Laboratory data

| compound | refractive index, lab-measured |
|---|---|
| C0.96H0.04 (amorphous, film, at 2000 nm, a-C:H, 75% sp3) | 2.1 |
| K0.905Na0.071Ca0.024Al1.024Si2.976O8 (at 589 nm, orthoclase, least principal value) | 1.5188 |